## FeSb2 (löllingite, octahedral Fe2+, for Fe, 298 K)
Lab-measured results
quadrupole splitting: 1.28 mm/s

## FeBr2 (for Fe, 78 K)
Lab-measured results
quadrupole splitting: 1.043 mm/s